Laboratory data

formula	hole mass (experimental) [m_e]
AlSb (F-43m, zincblende, density-of-states, heavy holes)	0.9